Laboratory data

Measurements on Te (hexagonal) yield a bulk modulus of 23.02 GPa.